Si (n-type Si, with NiSi2) | lab-measured | Schottky barrier for electrons 0.67 eV
GaP (with Cu, 300 K) | lab-measured | Schottky barrier for electrons 1.2 eV
Si (lightly doped n-type, with Au) | lab-measured | Schottky barrier for electrons 0.79 eV
ZnSe (n-type, with Cu, 300 K) | lab-measured | Schottky barrier for electrons 1.1 eV
Si ((111) face, epitaxial, 7-fold type B interface, with NiSi2) | lab-measured | Schottky barrier for electrons 0.79 eV
Si (transferred CVD graphene contact, zero bias, with C) | lab-measured | Schottky barrier for electrons 0.86 eV
GaAs ((110) face, n-type, UHV-cleaved, after annealing, with Al, 298 K) | lab-measured | Schottky barrier for electrons 0.9 eV
SiO2 (metal Fermi level to SiO2 conduction band edge, MOS structure, with Ni) | lab-measured | Schottky barrier for electrons 3.65 eV
GaSb (n-type; average where reported values spread, with Cu, 300 K) | lab-measured | Schottky barrier for electrons 0.47 eV
GaAs (before heat treatment, ideality factor 1.04, with Pt, 298 K) | lab-measured | Schottky barrier for electrons 0.95 eV
CdS (vacuum cleaved, with Pt, 300 K) | lab-measured | Schottky barrier for electrons 0.85 eV
ZnSe (with Co) | lab-measured | Schottky barrier for electrons 1.72 eV
Ga2O3 (C2/m, 1.1e+17 carriers per cm³, β, n-type, e-beam evaporated contact, ideality factor 1.09, inhomogeneous barrier, with Au) | lab-measured | Schottky barrier for electrons 1.71 eV
Si (with YbSi1.8) | lab-measured | Schottky barrier for electrons 0.3 eV
Al0.25Ga0.75N (with Ni) | lab-measured | Schottky barrier for electrons 1.15 eV
GaAs ((100) face, n-type, no interlayer, with Al) | lab-measured | Schottky barrier for electrons 0.85 eV